{"formula": "Ca10(SiO4)3(SO4)3F2 (fluorellestadite, natural sample, minor P and Al)", "source": "experimental", "unit cell": "a = 9.485 Å, c = 6.916 Å"}
{"formula": "Al5(PO4)(SO4)(OH)10(H2O)8 (hotsonite, triclinic)", "source": "experimental", "unit cell": "a = 11.3 Å"}
{"formula": "Pd11As2Te2 (Fd-3m, törnroosite, natural mineral, minor Sn, Sb, Pt)", "source": "experimental", "unit cell": "a = 12.353 Å"}
{"formula": "RbAlSi3O8 (low microcline, 298 K)", "source": "experimental", "unit cell": "a = 8.844 Å, b = 12.964 Å, c = 7.25 Å"}
{"formula": "NiMnSb (F-43m, C1_b half-Heusler, 298 K)", "source": "experimental", "unit cell": "a = 5.909 Å"}
{"formula": "KCaMgAl5Si13O36(H2O)15 (P-6m2, offretite)", "source": "experimental", "unit cell": "a = 13.291 Å, c = 7.582 Å"}
{"formula": "YbMo6Se8 (R-3, rhombohedral, hexagonal axes)", "source": "experimental", "unit cell": "a = 9.54 Å, c = 11.88 Å"}
{"formula": "CdS (F-43m, film, cubic (zincblende), chemical bath deposited on glass, annealed in N2 at 400 C)", "source": "experimental", "unit cell": "a = 5.806 Å"}
{"formula": "Mg3Nd (fcc, beta' precipitate in Mg-Nd alloy)", "source": "experimental", "unit cell": "a = 7.36 Å"}
{"formula": "ZnO (P63mc, wurtzite)", "source": "experimental", "unit cell": "a = 3.253 Å, c = 5.213 Å"}
{"formula": "SmVO3 (perovskite, cubic or pseudocubic perovskite cell)", "source": "experimental", "unit cell": "a = 3.89 Å"}
{"formula": "Cu2AsO4(OH) (olivenite, P21/n setting, a-axis unique, alpha = 90.0 deg)", "source": "experimental", "unit cell": "a = 8.615 Å, b = 8.24 Å, c = 5.953 Å"}